Experimental results

composition, source, heat capacity [J/(mol K)]
B4C, lab-measured, 52
"U (α, orthorhombic, 298 K)", lab-measured, 27.9
"La (mean over 0-100 C, 273 to 373 K)", lab-measured, 27.8
Na2HPO4(H2O)7 (298 K), lab-measured, 362.2